Fe (γ, for Ni, 1203 to 1323 K) | experimental | diffusion prefactor D0 0.77 cm²/s
InP (for Fe, 873 to 973 K) | experimental | diffusion prefactor D0 680000 cm²/s
SiO2 (amorphous, film, Ga2O3 vapour source, H2+N2, for Ga, 1373 to 1523 K) | experimental | diffusion prefactor D0 104000 cm²/s
Al0.238Ni0.762 (polycrystal, for Ni, 1173 to 1573 K) | experimental | diffusion prefactor D0 4.41 cm²/s
Fe0.45Mn0.55 (γ, chemical interdiffusion coefficient, for Mn, 1283 to 1523 K) | experimental | diffusion prefactor D0 2.04 cm²/s
Zr (polycrystal, β, for C, 1173 to 1533 K) | experimental | diffusion prefactor D0 0.0048 cm²/s
Cu (for H) | experimental | diffusion prefactor D0 0.011 cm²/s
CdTe (condition labelled I, undefined, for Te, 873 to 1173 K) | experimental | diffusion prefactor D0 8.54e-07 cm²/s
Fe (γ, for Fe, 1348 to 1613 K) | experimental | diffusion prefactor D0 1.05 cm²/s
Mo (polycrystal, for Mo) | experimental | diffusion prefactor D0 4.5 cm²/s
Fe0.82V0.18 (polycrystal, paramagnetic range, for V, 1153 to 1473 K) | experimental | diffusion prefactor D0 3.9 cm²/s
Fe (Im-3m, polycrystal, α, for Co, 1081 to 1157 K) | experimental | diffusion prefactor D0 6.38 cm²/s
Fe (Fm-3m, γ (fcc), <0.6 wt% Ti, for Ti, 1348 to 1498 K) | experimental | diffusion prefactor D0 0.15 cm²/s
CdSb (for Fe) | experimental | diffusion prefactor D0 1.3e-06 cm²/s
Zn0.9897Cu0.0103 (for Zn, along c) | experimental | diffusion prefactor D0 0.04 cm²/s
LiH (deuterium tracer, three-dimensional diffusion model, for D, 673 to 823 K) | experimental | diffusion prefactor D0 0.0241 cm²/s
Ti3Al (P63/mmc, D0_19, for Ni) | experimental | diffusion prefactor D0 0.18 cm²/s
Tl (alpha, for Au, in the basal plane, 380 to 490 K) | experimental | diffusion prefactor D0 0.00053 cm²/s
MgO (for Fe, 1323 to 1993 K) | experimental | diffusion prefactor D0 8.83e-05 cm²/s
CaF2 (for Ca, 1073 to 1523 K) | experimental | diffusion prefactor D0 130 cm²/s
SiO2 (amorphous, fused silica, molecular diffusion, for O2) | experimental | diffusion prefactor D0 0.00028 cm²/s
Co0.725Ni0.275 (for Ni, 1436 to 1683 K) | experimental | diffusion prefactor D0 1.6 cm²/s
Fe (Fm-3m, polycrystal, γ, for P, 1223 to 1473 K) | experimental | diffusion prefactor D0 0.01 cm²/s
Fe (Im-3m, ferrite (bcc), for Ti) | experimental | diffusion prefactor D0 3.15 cm²/s
Au0.51Zn0.49 (β', ordered, for Au, 701 to 923 K) | experimental | diffusion prefactor D0 0.19 cm²/s
TiO2 (for O) | experimental | diffusion prefactor D0 1.6 cm²/s
Fe2O3 (R-3c, α, hematite, corundum, fixed oxygen pressure, for O, 1173 to 1523 K) | experimental | diffusion prefactor D0 2.04 cm²/s
Ti (polycrystal, β, low-energy term of two-exponential fit, for Ti, 1171 to 1813 K) | experimental | diffusion prefactor D0 0.000358 cm²/s
Cu0.834Sn0.166 (polycrystal, for Sn, 811 to 998 K) | experimental | diffusion prefactor D0 0.22 cm²/s
NiS (for S, along c, 1073 to 1153 K) | experimental | diffusion prefactor D0 250 cm²/s
Ta (for Y, 1473 to 1773 K) | experimental | diffusion prefactor D0 0.12 cm²/s
GaAs (film, Si-pulse-doped layers, rapid lamp and furnace annealing, for Si) | experimental | diffusion prefactor D0 3.5e-07 cm²/s